Values from experiment

Q: What optical gap has been measured for In2O3 (bulk, approximate)?
A: 3.5 eV.

Q: What optical gap has been measured for LaCuOSe (film, Mg-doped, degenerate p-type, 40 nm thick)?
A: 2.8 eV.

Task: give the experimental result for TiO2 (I41/amd, film, anatase, two layers, 95 nm, annealed at 500 C, 42% porosity, Tauc plot).
Answer: optical gap 3.6 eV

Q: What optical gap has been measured for TiO2 (I41/amd, powder, anatase, undoped, from absorption edge, diffuse reflectance UV/Vis)?
A: 3.2 eV.

Q: What optical gap has been measured for ZnO (P63mc, film, wurtzite, doped with 3% Ni, annealed at 500 C, UV-Vis transmittance)?
A: 3.0 eV.

Task: give the experimental result for Cu2ZnSiS4 (unpolarized, absorption, 300 K).
Answer: optical gap 3.2 eV

Q: What optical gap has been measured for SrTaO2N (powder, perovskite-type, diffuse reflectance)?
A: 2.2 eV.

Task: give the experimental result for CdS (film, cubic, direct, annealed in H2 at 300 C, Tauc plot from transmittance, 300 K).
Answer: optical gap 2.3 eV

Q: What optical gap has been measured for ZnO (P63mc, film, wurtzite, doped with 5 at.% F, Burstein-Moss shifted, Tauc plot)?
A: 3.3 eV.

Q: What optical gap has been measured for MgBi2O6 (P42/mnm, trirutile, diffuse reflectance)?
A: 1.6 eV.

Q: What optical gap has been measured for ZnO (P63mc, film, wurtzite, direct, spray pyrolysis on glass, 0.15 M precursor, Tauc plot, 298 K)?
A: 3.1 eV.

Task: give the experimental result for Si (amorphous, film, hydrogenated a-Si:H, 10.5 at.% H, PECVD).
Answer: optical gap 1.8 eV

Q: What optical gap has been measured for CdS (film, after CdCl2 heat treatment)?
A: 2.4 eV.

Q: What optical gap has been measured for NiO (film, cubic, 1.4 wt% Cu-doped, direct allowed, annealed at 873 K, Tauc plot)?
A: 3.4 eV.

Task: give the experimental result for ZnSnAs2 (film, direct, epitaxial layers, absorption, 300 K).
Answer: optical gap 0.6 eV

Task: give the experimental result for CoGa2O4 (Fd-3m, spinel, pseudo-direct, optical absorption).
Answer: optical gap 3.5 eV

Q: What optical gap has been measured for C70 (absorption edge, approximate, undoped solid C70, optical absorption)?
A: 1.4 eV.

Q: What optical gap has been measured for CdS (film, cubic, layer in ZnS/CdS bilayer, optical transmission)?
A: 2.6 eV.

Q: What optical gap has been measured for Ga2O3 (film, direct, sputtered film, ellipsometry)?
A: 4.8 eV.

Task: give the experimental result for K0.44Bi0.44Ba0.12TiO3 (ceramic, direct, UV-visible).
Answer: optical gap 3.1 eV

Task: give the experimental result for Ag2WO4 (powder, β, UV-vis diffuse reflectance).
Answer: optical gap 2.9 eV

Q: What optical gap has been measured for In2O3 (film, direct allowed, 74.3 nm thick, O2 pressure 19E-5 mbar, annealed at 300 C, Tauc plot)?
A: 3.7 eV.

Task: give the experimental result for Ti0.9Fe0.1O2 (I41/amd, film, anatase, nominal composition, UV-visible transmission).
Answer: optical gap 3.2 eV

Task: give the experimental result for Si (amorphous, film, hydrogenated (a-Si:H), Tauc plot).
Answer: optical gap 1.7 eV